Reported measurements

composition	melting point (measured) [°C]
As (sublimes at 614 C, below the melting point)	817
Cd2Nb2O7 (cubic, approximate)	1450